Measured properties

| composition | unit cell, experimental |
|---|---|
| Cr2CdO4 (Fd-3m, spinel structure) | a = 8.57 Å |
| Sn2Se6(N2H4)3(N2H5)4 (triclinic) | a = 6.647 Å, b = 9.547 Å, c = 9.883 Å |
| Co (β, fcc) | a = 3.55 Å |
| ThS2 (powder, PbCl2 type) | a = 4.267 Å |
| MnSb2S4 (295 K) | a = 11.456 Å, b = 3.819 Å, c = 14.355 Å |
| NaOH(H2O)4 | a = 15.47 Å, b = 4.04 Å, c = 9.44 Å |
| Pb2(SO4)F2 (grandreefite, monoclinic) | a = 8.667 Å, b = 4.442 Å, c = 14.242 Å |
| Ca2La3(SiO4)2(PO4)O (apatite) | a = 9.63 Å, c = 7.1 Å |
| Tm (hcp) | a = 3.537 Å |
| ErBa2Cu3O7 (orthorhombic 123) | b = 3.885 Å |
| TlSbS2 (weissbergite) | a = 11.8 Å, b = 6.4 Å, c = 6.1 Å |
| KNi5P6B6O23(OH)13 (cubic, 100 K) | a = 13.467 Å |
| SbSBr (BiSCl type) | a = 8.26 Å, b = 3.97 Å, c = 9.79 Å |
| CaO (cubic) | a = 4.811 Å |
| PbBi4S7 (monoclinic) | a = 13.461 Å, b = 12.371 Å, c = 4.028 Å |
| ZnBr2 (R-3m, C19) | a = 3.93 Å, c = 18.77 Å |
| Cu2FeSnSe4 (tetragonal) | c = 11.286 Å |
| YZn (Pm-3m, β' (ordered beta-brass type), 4.2 K) | a = 3.558 Å |
| RbCd4Ga5Se12 (hexagonal axes, rhombohedral) | a = 14.356 Å, c = 9.774 Å |
| Y0.9Ca0.1Ba2Cu3O6.96 (polycrystal) | a = 3.828 Å, b = 3.876 Å, c = 11.683 Å |
| CuSO4(H2O)5 (triclinic) | a = 6.12 Å, b = 10.69 Å, c = 5.96 Å |
| CoGa2S4 (F-43m, γ) | a = 5.221 Å |
| Ni6GeS2 (nuwaite, tetragonal) | a = 3.65 Å |
| Rb2WO4 (powder, monoclinic) | a = 12.841 Å, b = 6.285 Å, c = 7.854 Å |
| KrF2 (solid, tetragonal) | c = 5.831 Å |
| InGaMgO4 (R-3m, (1,1)-type) | c = 25.89 Å |
| MgO (Fm-3m, NaCl type (B1)) | a = 4.207 Å |
| (As3S4)(SbF6) | a = 20.453 Å, b = 5.99 Å, c = 9.609 Å |
| HgSe (F-43m, zincblende, 300 K) | a = 6.085 Å |
| Ti3Al (P63/mmc, α2, D0_19) | a = 5.8 Å |
| U(UO2)3(PO4)2(OH)6(H2O)4 (vanmeersscheite) | a = 17.06 Å, b = 16.76 Å, c = 7.023 Å |
| Mn0.1NbS2 (hexagonal) | c = 12.23 Å |